Experimental results

## BaFe12O19 (P63/mmc, polycrystal, magnetoplumbite, 4f2 octahedral site, for Fe, 298 K)
Experimental results
hyperfine field: 51 T

## Y2Fe14B (16k1 site, for Fe, 298 K)
Experimental results
hyperfine field: 28 T